Values from experiment

- PtP2 (for Pt-P): bond length (lab-measured) 2.38 Å